Experimental results

Experiment gives U3As4 a Curie-Weiss temperature of 200 K.